Laboratory data

[measured] CaSiO3 (β, 298 to 773 K): linear thermal expansion coefficient = 5.68 10⁻⁶/K
[measured] ZrN (ceramic, mean up to this temperature): linear thermal expansion coefficient = 6.13 10⁻⁶/K
[measured] NaCl (288 to 343 K): linear thermal expansion coefficient = 40.5 10⁻⁶/K
[measured] ZrN (298 to 1273 K): linear thermal expansion coefficient = 6.5 10⁻⁶/K
[measured] In (along c, 10 K): linear thermal expansion coefficient = 4.01 10⁻⁶/K
[measured] CsNaCaTh(Si8O20) (tetragonal, along c, 1173 K): linear thermal expansion coefficient = 2.4 10⁻⁶/K
[measured] Y2O3 (300 to 1000 K): linear thermal expansion coefficient = 7.46 10⁻⁶/K
[measured] LiB3O5 (along a, 573 K): linear thermal expansion coefficient = 98.2 10⁻⁶/K
[measured] KH2PO4 (tetragonal, along a): linear thermal expansion coefficient = 22 10⁻⁶/K
[measured] YAlO3 (Nd-doped, 0.7%, along a): linear thermal expansion coefficient = 4.2 10⁻⁶/K
[measured] Al2O3 (ceramic, 99% alumina, 298 to 673 K): linear thermal expansion coefficient = 7.1 10⁻⁶/K
[measured] SiC: linear thermal expansion coefficient = 4.46 10⁻⁶/K
[measured] VO2 (P42/mnm, rutile, high-temperature, average over directions, 360 to 573 K): linear thermal expansion coefficient = 10.4 10⁻⁶/K
[measured] LaCrO3 (undoped): linear thermal expansion coefficient = 8.5 10⁻⁶/K
[measured] Cr (273 to 373 K): linear thermal expansion coefficient = 6.2 10⁻⁶/K
[measured] Zn (hcp, room temperature or 0-100 C mean): linear thermal expansion coefficient = 26.3 10⁻⁶/K